Experiment gives Si3N4 (β, whisker) a Young's modulus of 379 GPa.
Experiment gives Pt a Young's modulus of 173 GPa.
Experiment gives ZrC (Fm-3m, NaCl type) a Young's modulus of 355 GPa.
Experiments find that SiO2 (amorphous, vitreous silica) has a Young's modulus of 72.4 GPa.
Experiments find that Bi2Sr2CaCu2O8 (2212, in-plane direction undetermined, ideal beam shape assumed, in the basal plane, 300 K) has a Young's modulus of 70 GPa.
Experiment gives SiO2 (amorphous, silica fiber) a Young's modulus of 70 GPa.
Experiments find that Ti (polycrystal, commercial purity, annealed sheet, 293 K) has a Young's modulus of 105 GPa.
Experiment gives Ti0.61Nb0.39 (polycrystal, β, annealed 800 °C, water quenched) a Young's modulus of 78 GPa.
Experiment gives Si3N4 (amorphous, film, 298 K) a Young's modulus of 260 GPa.
Experiment gives Hf (P63/mmc, A3) a Young's modulus of 137 GPa.
Experiment gives SiO2 (amorphous, fused silica) a Young's modulus of 80 GPa.
Experiments find that Al2O3 (density 3.88 g/cm3) has a Young's modulus of 353 GPa.
Experiments find that Ta (reinforcement filament or whisker) has a Young's modulus of 193 GPa.
Experiments find that Ni (constant magnetic field, polarized, 99.9% nickel) has a Young's modulus of 200 GPa.
Experiment gives Al2O3 (ceramic, trigonal, polycrystal average computed from measured single-crystal data, 293 K) a Young's modulus of 402 GPa.
Experiments find that Cu (fcc) has a Young's modulus of 122.5 GPa.
Experiment gives Al67Cu20Fe7Ru6 (icosahedral quasicrystal, 298 K) a Young's modulus of 142 GPa.
Experiments find that B4C (ceramic, hot-pressed, about 95% dense) has a Young's modulus of 420 GPa.
Experiment gives PbZr0.55Ti0.45O3 (ceramic, poled ceramic, 298 K) a Young's modulus of 75 GPa.
Experiments find that Si3N4 (ceramic, hot-pressed, Si3N4 > 95%) has a Young's modulus of 310 GPa.
Experiments find that Mo (bcc, 773 K) has a Young's modulus of 282.5 GPa.
Experiment gives SiC (bulk form, not whisker) a Young's modulus of 450 GPa.
Experiment gives BN (polycrystal, hexagonal, pyrolytic, parallel to deposition surface, along a, 298 K) a Young's modulus of 30.3 GPa.
Experiments find that NaCl has a Young's modulus of 40.1 GPa.